Values from experiment

Q: What cohesive energy has been measured for Lu (P63/mmc, hcp, 298 K)?
A: 4.4 eV per atom.

Q: What cohesive energy has been measured for FeO (cubic, 0 K)?
A: 4.8079 eV per atom.

Q: What cohesive energy has been measured for Nb (heat of sublimation)?
A: 7.71 eV per atom.

Q: What cohesive energy has been measured for KCl (Fm-3m, NaCl structure)?
A: 3.35 eV per atom.

Task: give the experimental result for Sc2O3.
Answer: cohesive energy 7.07 eV per atom

Task: give the experimental result for I (enthalpy of atomization at 298.15 K, 298.15 K).
Answer: cohesive energy 1.107 eV per atom

Task: give the experimental result for Xe (Fm-3m, fcc).
Answer: cohesive energy 0.17 eV per atom

Q: What cohesive energy has been measured for Co (P63/mmc, hcp)?
A: 4.43 eV per atom.

Q: What cohesive energy has been measured for PbO2 (tetragonal, 0 K)?
A: 3.3235 eV per atom.

Task: give the experimental result for Pt (heat of sublimation, read off a published curve).
Answer: cohesive energy 5.55 eV per atom

Task: give the experimental result for Th.
Answer: cohesive energy 5.926 eV per atom

Q: What cohesive energy has been measured for I (0 K)?
A: 1.111 eV per atom.

Task: give the experimental result for Al (298 K).
Answer: cohesive energy 3.27 eV per atom

Task: give the experimental result for MoF4.
Answer: cohesive energy 4.4 eV per atom

Q: What cohesive energy has been measured for Ag (sublimation energy at 0 K, 0 K)?
A: 3.01 eV per atom.

Q: What cohesive energy has been measured for W (bcc)?
A: 8.66 eV per atom.